Laboratory data

compound, source, diffusion prefactor D0 [cm²/s]
"Fe (Fm-3m, γ, fcc, for Co)", measured, 1.25
"Fe (γ, for C)", measured, 0.12
"Cr (Im-3m, bcc, for C)", measured, 0.0087
"Sn (for Au, in the basal plane)", measured, 0.16